Laboratory data

| formula | saturation magnetisation [T], experimental |
|---|---|
| Bi0.8Ca2.2Fe3.9V1.1O12 (garnet, 293 K) | 0.018 |
| Co80V10Zr10 (amorphous) | 0.77 |
| Fe (bcc, bulk saturation flux density, 293 K) | 2.16 |
| BaFe12O19 (P63/mmc, film, magnetoplumbite, post-annealed PLD film on MgO/6H-SiC) | 0.44 |